SiC (F-43m, film, 3C, epitaxial film on 4H-SiC, 532 nm excitation, 298 K) | experimental | zone-centre LO phonon 971 cm⁻¹
ZnS0.33Se0.67 (Se-like (ZnSe-like) mode of two-mode mixed crystal) | experimental | zone-centre LO phonon 242 cm⁻¹
CoO (rock-salt, 298 K) | experimental | zone-centre LO phonon 552 cm⁻¹
ZnSe (approximate, undoped, 298 K) | experimental | zone-centre LO phonon 250 cm⁻¹
BeO (P63mc, bromellite, E1, in the basal plane) | experimental | zone-centre LO phonon 1095 cm⁻¹
GaAs ((100) substrate) | experimental | zone-centre LO phonon 291 cm⁻¹
CdS0.015Se0.985 (upper of two modes, polarization not determined) | experimental | zone-centre LO phonon 269 cm⁻¹
GaN (P63mc, wurtzite, A1) | experimental | zone-centre LO phonon 738 cm⁻¹